Measured properties

P (white, to black phosphorus, irreversible, hydrostatic, 473 K) | measured | transition pressure 12 kbar
NH3 (IV, to phase V, approximate, 298 K) | measured | transition pressure 140 kbar
CeS (γ-Ce-like to α-Ce-like state, approximate) | measured | transition pressure 120 kbar
CaCO3 (P21/c, calcite II, to calcite III, below 200 C) | measured | transition pressure 22 kbar
SiO2 (coesite, to stishovite) | measured | transition pressure 80 kbar
H2O (R-3, ice II, to ice V, 249 K) | measured | transition pressure 3.44 kbar
KCl (Fm-3m, rock salt, to CsCl structure, 293 K) | measured | transition pressure 20 kbar
Fe (Im-3m, α (bcc), to hcp (ε); onset on loading, completes above 170 kbar, 298 K) | measured | transition pressure 130 kbar